ThB is a metal ($E_g$ = 0 eV).

RhTh has no energy gap: it is a metal.

ThPd2B2C has no energy gap: it is a metal.

Ir3Th is a metal, with no energy gap.